Laboratory data

By experiment, one obtains for FeS2 (at 540 nm, marcasite, maximum) a reflectance of 55 %.
By experiment, one obtains for FeAl2O4 (Fd-3m, at 589 nm, hercynite) a reflectance of 8 %.
By experiment, one obtains for FeO(OH) (Pnma, at 700 nm, goethite, maximum) a reflectance of 13 %.
Measurements on Fe (at 1550 nm) yield a reflectance of 72 %.
By experiment, one obtains for Cu (film, at 1500 nm, fresh vacuum-evaporated surface) a reflectance of 98 %.
By experiment, one obtains for CuS (P63/mmc, at 640 nm, covellite, polarised, R1 of the R1-R2 pair) a reflectance of 4.6 %.
Measurements on Ni (film, at 600 nm, electrolytically deposited) yield a reflectance of 65 %.
By experiment, one obtains for Zr (P63/mmc, at 650 nm, hcp, 298 K) a reflectance of 50 %.